Laboratory data

When Mn2O3 (298 K) is measured, the standard entropy is 110.5 J/(mol K).

Researchers measured Zn2GeO4 (298.15 K) and found that its standard entropy is 145.12 J/(mol K).

Researchers measured SrS (298 K) and found that its standard entropy is 71.1 J/(mol K).

When HfO2 (298.15 K) is measured, the standard entropy is 59.27 J/(mol K).

When ZnBr2(H2O)2 (298 K) is measured, the standard entropy is 199 J/(mol K).

Researchers measured Cd (298 K) and found that its standard entropy is 51.46 J/(mol K).

Researchers measured CaH2 (298 K) and found that its standard entropy is 41.8 J/(mol K).

Researchers measured BaF2 (298 K) and found that its standard entropy is 92.6 J/(mol K).